{"formula": "IrSb3 (n-type, 300 K)", "source": "measured", "electron mobility [cm²/(V s)]": 40}
{"formula": "GaN (film, 6e+16 carriers per cm³, nominally undoped, 4 um thick film on sapphire, Hall, 300 K)", "source": "measured", "electron mobility [cm²/(V s)]": 780}
{"formula": "Al0.25Ga0.75N (amorphous, film, 4.6e+10 carriers per cm³, undoped, pulsed laser deposited, Hall)", "source": "measured", "electron mobility [cm²/(V s)]": 63.1}
{"formula": "CdTe (film, 2e+16 carriers per cm³, In-doped, photoassisted MBE epilayer, Hall, 300 K)", "source": "measured", "electron mobility [cm²/(V s)]": 600}
{"formula": "Si (amorphous, film, hydrogenated a-Si:H, free-carrier mobility)", "source": "measured", "electron mobility [cm²/(V s)]": 13.6}
{"formula": "PbS (approximate, 298 K)", "source": "measured", "electron mobility [cm²/(V s)]": 600}
{"formula": "Ga2O3 (C2/m, film, β, Si-doped homoepitaxial film on (010), sheet density 2.4e14 cm-2, Hall)", "source": "measured", "electron mobility [cm²/(V s)]": 83}
{"formula": "SiC (P63mc, film, 1e+16 carriers per cm³, 6H, n-type epitaxial layer, in the basal plane, Hall, 300 K)", "source": "measured", "electron mobility [cm²/(V s)]": 370}
{"formula": "GaSe (hexagonal, Bridgman-grown, along c)", "source": "measured", "electron mobility [cm²/(V s)]": 60}
{"formula": "Ba7.98Ga15.62Sn30.40 (I-43m, 4.1e+19 carriers per cm³, type-VIII clathrate, n-type, Sn flux, Hall, 300 K)", "source": "measured", "electron mobility [cm²/(V s)]": 27.4}
{"formula": "GaN (film, 8e+15 carriers per cm³, undoped 4 um MOVPE layer on sapphire, 200 A GaN nucleation layer, Hall, 77 K)", "source": "measured", "electron mobility [cm²/(V s)]": 1500}
{"formula": "AgBr (low-field, zone-refined, 4.2 K)", "source": "measured", "electron mobility [cm²/(V s)]": 100000}